In the laboratory, NaI (polycrystal, 623 to 873 K) shows an activation energy of ionic conduction of 1.23 eV.
According to lab measurements, KBO2 (low-temperature region below superionic transition, from log(sigma_i T) vs 1/T, 500 to 900 K) has an activation energy of ionic conduction of 0.72 eV.